Reported measurements

CoFe1.8Zn0.2O4 (Fd-3m, ceramic, spinel) was studied experimentally, and its unit cell equals a = 8.399 Å.
As measured, Ca2Cu(UO2)(CO3)4(H2O)6 (voglite) is found to have a unit cell of a = 25.97 Å, b = 24.5 Å, c = 10.7 Å.
Sr5Ta4O15 (P-3m1, Ba5Ta4O15 type) was studied experimentally, and its unit cell equals a = 5.67 Å, c = 11.42 Å.
As measured, CdSe (β (cubic)) is found to have a unit cell of a = 6.05 Å.
As measured, Sr is found to have a unit cell of a = 6.08 Å.
La6MnGe2S14 (P63) was studied experimentally, and its unit cell equals a = 10.35 Å, c = 5.78 Å.
Pu3Al (P4/mmm, SrPb3 type) was studied experimentally, and its unit cell equals a = 4.499 Å, c = 4.538 Å.
As measured, Pt3In7 (Im-3m, D8f) is found to have a unit cell of a = 9.435 Å.
ZnO (P63mc, film, wurtzite, strained, as-deposited ALD film on GaN) was studied experimentally, and its unit cell equals c = 5.24 Å.
As measured, YbFeZn3O6 (R-3m, (1,3)-type) is found to have a unit cell of a = 3.368 Å, c = 40.84 Å.
FeS (P63/mmc, NiAs type) was studied experimentally, and its unit cell equals a = 3.431 Å, c = 5.797 Å.
As measured, NiFe2O4 is found to have a unit cell of a = 8.32 Å.
TiMn (P42/mnm, D8b (sigma)) was studied experimentally, and its unit cell equals a = 8.88 Å, c = 4.542 Å.
As measured, LaInAu2 (tetragonal, cell doubled relative to CsCl cell, 298 K) is found to have a unit cell of a = 7.048 Å, c = 7.318 Å.
As measured, BaNd2O4 is found to have a unit cell of a = 10.592 Å, b = 3.606 Å, c = 12.458 Å.
Fe2CrAl (polycrystal, B2, doubled cell (2a0), twice the B2 subcell, 298 K) was studied experimentally, and its unit cell equals a = 5.807 Å.